Laboratory data

Task: give the experimental result for ZrSiO4 (I41/amd, zircon, natural lunar, pink).
Answer: unit cell a = 6.626 Å

Q: What unit cell has been measured for WC (grains in Co-bonded hard alloy, nitrided, 298 K)?
A: a = 2.906 Å, c = 2.836 Å.